Laboratory data

- Na2GeSe3 (monoclinic, second modification, calculated from lattice parameters): density (measured) 3.72 g/cm³
- KAuCl4: density (measured) 3.75 g/cm³
- Na2B4O5(OH)4(H2O)3 (R32, tincalconite): density (measured) 1.94 g/cm³
- Na2Ca2Al6Si9O30(H2O)8 (C2, mesolite): density (measured) 2.25 g/cm³
- AgBr (Fm-3m, bromyrite, calculated from the unit cell): density (measured) 6.5 g/cm³
- Ga0.47In0.53As (F-43m, zincblende): density (measured) 5.54 g/cm³
- AlP (F-43m, zincblende): density (measured) 2.401 g/cm³
- LaCrO3 (perovskite): density (measured) 6.74 g/cm³
- As2Se3 (amorphous): density (measured) 4.64 g/cm³
- Mo (bcc, 293 K): density (measured) 10.3 g/cm³
- Pb5Sb8S17 (plagionite, natural mineral, specific gravity): density (measured) 5.6 g/cm³
- Ni (whiskers): density (measured) 8.9 g/cm³
- V2AsC (P63/mmc, theoretical density from lattice parameters): density (measured) 6.63 g/cm³
- Ta (Im-3m, bcc, 293 K): density (measured) 16.677 g/cm³
- HgO (montroydite, specific gravity): density (measured) 11.23 g/cm³
- Hg2(ReO4)2: density (measured) 7.23 g/cm³
- Ru (P63/mmc, hcp, 298 K): density (measured) 12.41 g/cm³
- Ag (cubic, mean specific gravity of gem material): density (measured) 10.5 g/cm³
- C (denser of two forms listed): density (measured) 3.52 g/cm³
- Cu (Fm-3m, fcc, vacuum-cast high-purity copper): density (measured) 8.9436 g/cm³
- Mn3Al2(SiO4)3 (spessartine garnet, mean specific gravity of gem material): density (measured) 4.16 g/cm³
- Cs (Im-3m, bcc): density (measured) 1.878 g/cm³
- Re: density (measured) 21.232 g/cm³
- H2O (ice, hexagonal, 273 K): density (measured) 0.9168 g/cm³